Reported measurements

## Si3N4 (crystalline, 293 K)
Experimental results
thermal conductivity: 19 W/(m K)

## CuFe2O4 (approximate, 298 K)
Experimental results
thermal conductivity: 6.28 W/(m K)

## Fe (298 K)
Experimental results
thermal conductivity: 74 W/(m K)

## ZrC (ceramic, 1273 K)
Experimental results
thermal conductivity: 35 W/(m K)

## Sm (total, at twice the Debye temperature)
Experimental results
thermal conductivity: 12.5 W/(m K)

## SiO2 (quartz, along c, 311 K)
Experimental results
thermal conductivity: 11.1 W/(m K)

## U4O9 (ceramic, sintered, 7.5% porosity, 200 to 300 K)
Experimental results
thermal conductivity: 1.42 W/(m K)

## Al2O3 (ceramic, typical value, 773 K)
Experimental results
thermal conductivity: 14.6 W/(m K)

## ZnGeP2
Experimental results
thermal conductivity: 35 W/(m K)

## Sm2Zr2O7
Experimental results
thermal conductivity: 1.5 W/(m K)

## Re (173 K)
Experimental results
thermal conductivity: 53.12 W/(m K)

## SrF2 (85 K)
Experimental results
thermal conductivity: 44.1 W/(m K)